Experimental results

IrSb (P63/mmc, NiAs type) by measurement -> unit cell a = 3.987 Å, c = 5.521 Å
Ni10P3Sn5 (T3, Ni10P3Sn5 type, triclinic) by measurement -> unit cell a = 6.479 Å
La0.6Sr0.4Co0.8Fe0.2O3 (R-3c, rhombohedral perovskite, before reduction, oxygen content nominal) by measurement -> unit cell a = 5.444 Å, c = 13.252 Å
Co (powder, α, in reaction product mixture, 350 C synthesis) by measurement -> unit cell a = 2.51 Å, c = 4.055 Å
CsI3 (orthorhombic) by measurement -> unit cell a = 6.834 Å, b = 9.97 Å, c = 11.042 Å
Np (α, 548 K) by measurement -> unit cell a = 4.752 Å, b = 4.92 Å, c = 6.722 Å
NaAu(CN)2 (P-31c) by measurement -> unit cell a = 7.2 Å, c = 17.8 Å
Na2CO3 (γ, average structure of incommensurate phase, 293 K) by measurement -> unit cell a = 8.904 Å, b = 5.239 Å, c = 6.042 Å
Mg2B2O5 (triclinic) by measurement -> unit cell a = 6.155 Å, b = 9.22 Å, c = 3.122 Å
RhAl (Pm-3m, B2) by measurement -> unit cell a = 2.981 Å
YAl3(BO3)4 by measurement -> unit cell a = 9.287 Å
ZnAl2(PO4)2(OH)2(H2O)3 (kleemanite) by measurement -> unit cell a = 7.29 Å, b = 7.194 Å, c = 9.762 Å
La1.5Ca0.5Co0.97Cr0.03O4 (nominal composition, approximate) by measurement -> unit cell c = 12.373 Å
Ta4.5Si (hexagonal) by measurement -> unit cell a = 6.1 Å, c = 4.92 Å
LaMn0.9Zn0.1O3 (polycrystal, orthorhombic Pbnm) by measurement -> unit cell a = 5.546 Å, b = 5.506 Å, c = 7.8 Å
TlMnF3 (Pm-3m, cubic perovskite, 298 K) by measurement -> unit cell a = 4.25 Å
Mn2N (anti-α-PbO2 type) by measurement -> unit cell a = 4.537 Å, b = 5.668 Å, c = 4.909 Å
ThSiO4 (huttonite (monazite type), P21/n setting, flux-grown) by measurement -> unit cell a = 6.784 Å, b = 6.974 Å, c = 6.5 Å
NpH3 (P-3c1, trigonal) by measurement -> unit cell a = 6.51 Å, c = 6.72 Å
CrVO3 (R-3c, corundum) by measurement -> unit cell a = 4.982 Å, c = 13.752 Å
Si (1933 data, probably old angstrom (kX) scale) by measurement -> unit cell a = 5.417 Å
ZrIr2 (Fd-3m, MgCu2 type (C15)) by measurement -> unit cell a = 7.346 Å
WO3 (slightly distorted ReO3 type, 298 K) by measurement -> unit cell a = 7.28 Å, b = 7.48 Å, c = 3.82 Å
V2C (α, orthorhombic) by measurement -> unit cell a = 4.577 Å